Reported measurements

- Pb4FeSb6S14 (jamesonite): unit cell (measured) a = 15.71 Å, b = 19.05 Å, c = 4.04 Å
- PtSb (hP4): unit cell (measured) a = 4.14 Å